Measured properties

[measured] Ho2Fe14BH5.4 (P42/mnm, 298 K): unit cell = a = 8.845 Å, c = 12.082 Å
[measured] LiTaO3 (powder, undoped, melt Li/Ta 0.951): unit cell = a = 5.155 Å, c = 13.784 Å
[measured] LiInSe2 (orthorhombic): unit cell = a = 7.192 Å, b = 8.412 Å, c = 6.793 Å
[measured] Al(OH)3 (gibbsite): unit cell = a = 8.655 Å, b = 5.072 Å, c = 9.716 Å
[measured] NbTe4 (average tetragonal subcell, superlattice ignored): unit cell = a = 6.5 Å, c = 6.82 Å
[measured] Al2MgLi (T (cubic)): unit cell = a = 20.2 Å
[measured] Cd2SiO4 (powder, orthorhombic, Na2SO4 type): unit cell = a = 6.023 Å, b = 9.824 Å, c = 11.826 Å
[measured] CeNi3 (P63/mmc): unit cell = a = 4.99 Å, c = 16.57 Å
[measured] Bi2Sr2CaCu2O8.135 (film, 1.4e+21 carriers per cm³, underdoped; oxygen content inferred from Tc): unit cell = c = 30.87 Å
[measured] NaHoSe2 (R-3m, NaFeO2 type): unit cell = a = 4.107 Å, c = 20.83 Å
[measured] ZnO: unit cell = a = 3.249 Å
[measured] BaTiO3 (polycrystal, tetragonal perovskite): unit cell = a = 3.996 Å, c = 4.03 Å